Measured properties

Measurements on Ba4.35Na1.65Nb9.65Ti0.35O30 (along c, 298 K) yield a refractive index of 2.237.
By experiment, one obtains for Bi5Fe3O9(TeO3)(TeO4)2(H2O)9 (at 589 nm, yecoraite, in the basal plane) a refractive index of 1.812.
By experiment, one obtains for SiO2 (at 589 nm, quartz, typical value, along c) a refractive index of 1.553.
Measurements on K3Fe(CN)6 (at 589 nm, monoclinic, greatest principal value, 298 K) yield a refractive index of 1.583.
By experiment, one obtains for EuSO4 (Pnma, at 589 nm, BaSO4 type, greatest principal value) a refractive index of 1.67.
Measurements on Na2ZrSi6O15(H2O)3 (Pmc21, at 589 nm, elpidite, greatest principal value) yield a refractive index of 1.577.
By experiment, one obtains for CdTe (infrared ATR material) a refractive index of 2.67.
By experiment, one obtains for TlMnCl3 (Pm-3m, at 577 nm, G0, cubic perovskite, 337 K) a refractive index of 1.9459.